Values from experiment

formula, source, isomer shift [mm/s]
"EuS (153Eu 97-keV transition, relative to Eu2O3, for Eu, 4.2 K)", lab-measured, 15
"Fe2O3 (powder, hematite, against alpha-Fe at room temperature, for Fe, 298 K)", lab-measured, 0.38
"SmZn (relative to 149Eu in EuF3 source, for Sm)", lab-measured, 0.13
"Ni21Sb2B6 (tau boride, relative to Ni21Sn2B6 (Sb121) source, for Sb, 80 K)", lab-measured, -0.03
"YbCl3(H2O)6 (170Yb 84.26 keV, against 170Tm in TmAl2 source at 4.2 K, for Yb, 4.2 K)", lab-measured, 0.11
"Fe0.93O (wüstite, relative to Fe metal, second of two doublets, for Fe, 297 K)", lab-measured, 0.86
"TiTe3O8 (against Cu(I) source at 80 K, for Te, 80 K)", lab-measured, 0.73
"CaFeO3 (perovskite, relative to Fe foil, Fe5+ site, for Fe, 4.2 K)", lab-measured, 0
"K2RuCl6 (relative to Ru metal, for Ru, 4.2 K)", lab-measured, -0.31
"Mg0.44Fe0.20Ca0.36SiO3 (augite, against metallic iron, Fe2+ at M1 site, heated at 675 C, for Fe, 77 K)", lab-measured, 1.28
"FeNb2S4 (relative to stainless steel, for Fe)", lab-measured, 0.9
"GaSb (vs CuI; dilute 129I impurity from implanted 129mTe, as-implanted non-substitutional site, for I, 4.2 K)", lab-measured, -1.05
"FeS2 (Pa-3, pyrite, relative to metallic iron, for Fe, 298 K)", lab-measured, 0.33
"Sn2(NCS)Cl3 (against alpha-Sn, for Sn, 80 K)", lab-measured, 1.88
"Fe0.727Al0.273 (disordered bcc, mean, relative to alpha-Fe, disordered alloy, for Fe)", lab-measured, 0.107
"CaZrNbFeO7 (polycrystal, zirconolite, relative to metallic iron at 298 K, five-coordinate Fe3+ site, for Fe, 298 K)", lab-measured, 0.26
"Gd0.1Pd0.9 (relative to 155EuPd, for Gd, 4.2 K)", lab-measured, 0.06
"YSr2Cu2.78Fe0.01(SO4)0.21O7 (Pmmm, polycrystal, vs metallic Fe at RT; species D', Fe with S near neighbour, for Fe, 298 K)", lab-measured, -0.052
"TeO2 (vs 125I/Cu source, for Te, 80 K)", lab-measured, 0.91
"Fe3O4 (powder, magnetite, relative to alpha-Fe, octahedral B site, main component, for Fe, 298 K)", lab-measured, 0.57
"Fe2F5(H2O)2 (powder, inverse weberite, Fe3+ site, relative to metallic iron at 300 K, for Fe)", lab-measured, 0.48
"(NH4)2SbF5 (relative to InSb, for Sb)", lab-measured, -3.99
"SrFe12O19 (relative to Rh, 2b site, for Fe, 300 K)", lab-measured, 0.2
"Mg0.95Fe0.05SiO3 (perovskite, against Fe metal; Fe3+; quenched from 25 GPa, for Fe, 298 K)", lab-measured, 0.44
"Sr0.95Ca0.05Fe0.5Co0.5O2.67 (cubic perovskite, against alpha-Fe, nucleogenic 57Fe on Co sites, doublet A of three-doublet fit, for Fe, 298 K)", lab-measured, 0.25
"Ta (dilute 57Co(57Fe) impurity in the bulk lattice; shift of K4Fe(CN)6 absorber relative to this source matrix, for Fe)", lab-measured, -0.07
"BaFe10Mn2O19 (hexaferrite, 12k site, relative to alpha-Fe, for Fe, 80 K)", lab-measured, 0.34
"Fe20Sb16O48S4 (apuanite, Fe2+, relative to metallic iron at 298 K, for Fe, 298 K)", lab-measured, 0.99
"Fe5(PO3OH)2(PO4)2(H2O)4 (powder, hureaulite, Fe(2) site, relative to Fe metal at room temperature, for Fe, 295 K)", lab-measured, 1.226
"CaFeAlSiO6 (pyroxene, against Fe metal; tetrahedral Fe3+, for Fe, 298 K)", lab-measured, 0.22
"FeS (troilite, relative to Fe metal, for Fe)", lab-measured, 0.76
"SnBr4 (relative to SnO2, for Sn)", lab-measured, 1.15